Q: What resistivity has been measured for Be (residual resistivity ratio 10.0, along c, 900 K)?
A: 33.2 μΩ cm.

Q: What resistivity has been measured for Y (printed as conductivity)?
A: 57.1 μΩ cm.

Q: What resistivity has been measured for Mo (300 K)?
A: 5.52 μΩ cm.

Q: What resistivity has been measured for Fe (99.0% Fe, 298 K)?
A: 9.71 μΩ cm.

Q: What resistivity has been measured for Na0.296Pb0.704 (β, 573 K)?
A: 116 μΩ cm.

Task: give the experimental result for Th (Ca-reduced metal, 293 K).
Answer: resistivity 13 μΩ cm

Task: give the experimental result for Dy (polycrystal, residual resistivity subtracted, 200 K).
Answer: resistivity 81 μΩ cm

Task: give the experimental result for Ni (polycrystal, well annealed, 293 K).
Answer: resistivity 7.1 μΩ cm

Q: What resistivity has been measured for Ni (fcc, 293 K)?
A: 6.8 μΩ cm.

Task: give the experimental result for NdNiO3 (film, 20 nm film on LSAT, 299 K).
Answer: resistivity 277 μΩ cm

Task: give the experimental result for Au0.414Pd0.506Cr0.080 (polycrystal, 38.6 wt% Pd, 3 wt% Cr, solid solution alloy wire).
Answer: resistivity 56 μΩ cm

Q: What resistivity has been measured for Fe (1253 K)?
A: 123.2 μΩ cm.

Q: What resistivity has been measured for Ta (293 K)?
A: 13 μΩ cm.

Q: What resistivity has been measured for Cr (425 K)?
A: 18 μΩ cm.

Task: give the experimental result for Pd0.62Cr0.38 (slowly cooled, maximum of alloy series, 373 K).
Answer: resistivity 133 μΩ cm

Task: give the experimental result for Fe80.5B12Si7C0.5 (amorphous).
Answer: resistivity 128 μΩ cm